compound & method & unit cell \\
\hline
ErNi5Ge3 (YNi5Si3 type) & experiment & a = 19.03 Å, b = 3.848 Å, c = 6.784 Å \\
NaTl (Fd-3m, NaTl type) & experiment & a = 7.485 Å \\
Al(OH)3 (nordstrandite) & experiment & a = 5.114 Å, b = 5.082 Å, c = 5.127 Å \\
Ca2SiO4 (powder, β (larnite)) & experiment & a = 5.506 Å, b = 6.749 Å, c = 9.304 Å \\
MgFe0.6Cr1.4O4 (Fd-3m, powder, spinel) & experiment & a = 8.379 Å \\
PdTe2 (P-3m1, powder, Cd(OH)2 type, 293 K) & experiment & a = 4.037 Å, c = 5.126 Å \\
PbMg2 (Fm-3m, CaF2 type) & experiment & a = 6.8 Å \\
PbSnF4 (P4/nmm, tetragonal, 300 K) & experiment & a = 4.226 Å, c = 11.441 Å \\
HfN (Fm-3m, rock salt) & experiment & a = 4.518 Å \\
CuInSe2 (I-42d, chalcopyrite) & experiment & a = 5.782 Å, c = 11.62 Å \\
DyMg3 (Fm-3m, BiF3 type) & experiment & a = 7.267 Å \\
(NH4)2SrFe(NO2)6 (J2_1 or related type) & experiment & a = 10.36 Å \\
Cu2CdSiS4 (orthorhombic, low-temperature modification) & experiment & b = 6.486 Å \\
BaPt2 (Fd-3m, C15) & experiment & a = 7.947 Å \\
Th2N3 (P-3m1, La2O3 type) & experiment & a = 3.87 Å, c = 6.16 Å \\
Zn(OH)2 (P-3m1, β (high pressure form), CdI2 type) & experiment & a = 3.194 Å, c = 4.714 Å \\
TiTe (P63/mmc, NiAs type) & experiment & a = 3.86 Å, c = 6.325 Å \\
Pd25Ge9 (P-3) & experiment & a = 7.351 Å, c = 10.605 Å \\
Ba7.98Ga15.92Ge0.03Sn30.08 (I-43m, 2.4e+19 carriers per cm³, type-VIII clathrate, n-type, 300 K) & experiment & a = 11.599 Å \\
LaCuOS (P4/nmm) & experiment & a = 4 Å, c = 8.53 Å \\
Al74Pd16Os10 (1/0 cubic approximant, doubled cell) & experiment & a = 15.5 Å \\
Li (Im-3m, bcc) & experiment & a = 3.47 Å \\
Y1.5Tm1.5Ga5O12 (Ia-3d, garnet) & experiment & a = 12.25 Å \\
YbLa2S4 (I-43d, Th3P4 type) & experiment & a = 8.651 Å \\
CsCl (Fm-3m, NaCl structure, high-temperature phase, 758 K) & experiment & a = 7.079 Å \\
Rb2CdF4 (I4/mmm, K2NiF4 type) & experiment & a = 4.414 Å, c = 13.98 Å \\
W0.62C0.38 (Fm-3m, NaCl type, quenched high-temperature phase, 38 mol% C) & experiment & a = 4.22 Å \\
Ni10P3Sn (Ni10P3Sn type, annealed at 850 °C, in Ni-P-Sn multiphase sample) & experiment & a = 7.675 Å \\
TiO2 (ramsdellite type) & experiment & a = 4.901 Å, b = 9.453 Å, c = 2.958 Å \\
Sn2Co3S1.8Se0.2 (rhombohedral) & experiment & a = 5.377 Å, c = 13.248 Å \\
YbFeZnO4 (R-3m, (1,1)-type) & experiment & a = 3.43 Å \\
SiC (P63mc, 2H) & experiment & c = 5.031 Å \\